Reported measurements

Task: give the experimental result for ZnS (chemical vapour deposited, listed in a product specification, 473 K).
Answer: linear thermal expansion coefficient 7.2 10⁻⁶/K

Q: What linear thermal expansion coefficient has been measured for In3Y (500 K)?
A: 19.3 10⁻⁶/K.

Q: What linear thermal expansion coefficient has been measured for AlSb?
A: 4.1 10⁻⁶/K.

Task: give the experimental result for NdCrO3 (perovskite, mean, room temperature to 900 C, 298 to 1173 K).
Answer: linear thermal expansion coefficient 8.3 10⁻⁶/K

Q: What linear thermal expansion coefficient has been measured for SiC (β, 300 K)?
A: 2.8 10⁻⁶/K.

Q: What linear thermal expansion coefficient has been measured for LiIO3 (in the basal plane, 298 K)?
A: 28 10⁻⁶/K.

Task: give the experimental result for Li (Im-3m, bcc, 393 to 453 K).
Answer: linear thermal expansion coefficient 58 10⁻⁶/K

Task: give the experimental result for CaF2 (Fm-3m, fluorite, 313 K).
Answer: linear thermal expansion coefficient 19.11 10⁻⁶/K